Experimental results

formula	thermal conductivity (experimental) [W/(m K)]
AlN (ceramic, commercial sintered substrate plate)	150
Al2O3 (R-3c, sapphire, 600 K)	18.9
U (600 K)	34
Al	235.2
C (monolayer, graphene, CVD-grown, uncertainty 1000, in the basal plane)	2500
H2O (ice, close to melting point, approximate, 273 K)	2.2
In2Te3 (β, 100 K)	0.787
Cu (589 K)	360
Ru (77 K)	190
Al2O3 (ceramic, typical substrate material)	28
Ni0.78Cr0.22 (composition converted from weight %, 473.15 K)	15.584
H2O (P63/mmc, ice Ih, 273.15 K)	2.2
Ca2Al2Si3O10(OH)2 (prehnite, 298 K)	3.57
KI (300 K)	2.1
Pu (373 K)	8.8
Cu0.6Ni0.4 (polycrystal, 293 K)	22.6
Fe (ingot iron, commercial purity, 373 K)	66.9
Ni (polycrystal, >99% pure, annealed, 298 K)	80
TaC	22.2
Ni3Al (Pm-3m, L1_2, smoothed values, 1000 K)	36.12
SnSe (Pnma, polycrystal, powder processed in inert glovebox, unoxidised, 773 K)	0.25
Gd (in the basal plane, 150 K)	13.3
SiC (ceramic, direct-sintered, 3.15 g/cm3, 293 K)	150
Si (high purity, 100 K)	884
Zr (100 K)	34
CaCO3 (density 2700 kg/m3, 423.2 K)	2.673
B4C (rhombohedral)	27.2
TiN (cubic, 298 K)	29
CaCO3 (R-3c, calcite, along a, 300 K)	4.5
VC (273 K)	39.3
Al2O3 (R-3c, corundum, at the low-temperature conductivity maximum, 40 K)	6000
SiC (ceramic, pressureless sintered, density 3.1 g/cm3, 293 K)	46